Measured properties

Y2O3 (cubic) by measurement -> static permittivity 16
Bi4Ti3O12 (film, at 1 MHz, 3.6 um film on n-type (100) Si, from maximum capacitance) by measurement -> static permittivity 193
CsAl(SO4)2(H2O)12 (at 20 Hz to 20 kHz, 298 K) by measurement -> static permittivity 5
Sn (Fd-3m, diamond) by measurement -> static permittivity 24
CdSe (clamped, at 10 kHz, along c, 298 K) by measurement -> static permittivity 10
SbBr3 (P212121, at 3.75e8 Hz) by measurement -> static permittivity 5.1
Ca4.38Ni0.62Nb2TiO12 (ceramic, microwave frequency (about 4 GHz)) by measurement -> static permittivity 42
S (freshly cast, static or low frequency) by measurement -> static permittivity 4
CdS (unclamped, along c) by measurement -> static permittivity 10
ZnS (P63mc, α, wurtzite, clamped, in the basal plane) by measurement -> static permittivity 8.7
SiO2 (quartz, constant stress (unclamped), along c) by measurement -> static permittivity 4.7
CdSe (hexagonal, point group 6mm, unclamped, in the basal plane) by measurement -> static permittivity 9.7
LiNbO3 (trigonal, unclamped, along c) by measurement -> static permittivity 30
Na2HAsO4(H2O)12 (monoclinic, first principal value) by measurement -> static permittivity 7.3
Bi1.5ZnTa1.5O7 (cubic pyrochlore (α-BZT), low frequency) by measurement -> static permittivity 73
Ta2O5 (film) by measurement -> static permittivity 19
Pb0.92La0.08(Zr0.40Ti0.60)0.98O3 (ceramic) by measurement -> static permittivity 980
Al2O3 (ceramic, at 1 MHz, substrate ceramic) by measurement -> static permittivity 9.3
AlN (P63mc, wurtzite, along c, 300 K) by measurement -> static permittivity 9.1
KBr (at 1 MHz, 298 K) by measurement -> static permittivity 4.9
LiNbO3 (clamped, in the basal plane) by measurement -> static permittivity 46
BeO (ceramic, density 2.92 g/cm3) by measurement -> static permittivity 7.2
Si (high-resistivity float-zone) by measurement -> static permittivity 12
Al2SiO4F2 (topaz, at 400 MHz, along b) by measurement -> static permittivity 6.7